compound, source, density [g/cm³]
"Cu (polycrystal, commercial copper pipe, annealed or hard-drawn)", measured, 8.91